Reported measurements

Task: give the experimental result for Ba (enthalpy of atomization).
Answer: cohesive energy 176 kJ/mol

Q: What cohesive energy has been measured for W (atomisation enthalpy)?
A: 849.4 kJ/mol.

Q: What cohesive energy has been measured for Ga (enthalpy of atomisation at 25 C, 298 K)?
A: 272 kJ/mol.

Task: give the experimental result for Na (enthalpy of atomization at 298 K, 298 K).
Answer: cohesive energy 108.8 kJ/mol

Task: give the experimental result for Na (standard enthalpy of atomization, 298 K).
Answer: cohesive energy 108.7 kJ/mol

Task: give the experimental result for Os (standard enthalpy of atomization, 298 K).
Answer: cohesive energy 787 kJ/mol

Q: What cohesive energy has been measured for Ho?
A: 293 kJ/mol.

Q: What cohesive energy has been measured for Cu (atomisation enthalpy at 298 K, 298 K)?
A: 337.6 kJ/mol.

Task: give the experimental result for Nb (atomisation enthalpy at 298 K, from standard state, 298 K).
Answer: cohesive energy 724 kJ/mol

Task: give the experimental result for Sm (heat of sublimation at 298 K, 298 K).
Answer: cohesive energy 206.7 kJ/mol

Q: What cohesive energy has been measured for TaC?
A: 1635 kJ/mol.

Q: What cohesive energy has been measured for Na (standard enthalpy of sublimation to atoms)?
A: 108.4 kJ/mol.